{"formula": "EuCr3(BO3)4", "source": "experimental", "magnetic order": "antiferromagnetic"}
{"formula": "La0.75Na0.25MnO3 (polycrystal, rhombohedral)", "source": "experimental", "magnetic order": "ferromagnetic"}
{"formula": "CrF3 (canted, weak spontaneous magnetisation below Néel temperature)", "source": "experimental", "magnetic order": "antiferromagnetic"}
{"formula": "UNiCuSi2 (I4/mmm, ThCr2Si2 type)", "source": "experimental", "magnetic order": "antiferromagnetic"}